{"formula": "CrAlGe (Fddd, TiSi2 type, orthorhombic, 5 K)", "source": "experimental", "saturation moment per atom [μB]": 0.138}